Reported measurements

| compound | unit cell, lab-measured |
|---|---|
| Na2ZnCl4(H2O)3 (P31m) | a = 6.876 Å, c = 5.955 Å |
| Ba8Ga16Ge30 (clathrate) | a = 10.78 Å |
| La1.2Sr1.6Ca0.2Mn2O7 | a = 3.871 Å, c = 20.076 Å |
| Tm (P63/mmc, hcp) | a = 3.523 Å, c = 5.564 Å |